Experimental results

- Fe (enthalpy of atomisation at 298 K, 298 K): cohesive energy (experimental) 416.3 kJ/mol
- Cr (atomisation enthalpy): cohesive energy (experimental) 398 kJ/mol
- Ho (hexagonal close-packed, sublimation enthalpy, 298 K): cohesive energy (experimental) 296.4 kJ/mol
- Pt (standard enthalpy of atomisation at 298 K, 298 K): cohesive energy (experimental) 566 kJ/mol